Values from experiment

## ZrS2 (P-3m1, C6, approximate)
Measured results
melting point: 1550 °C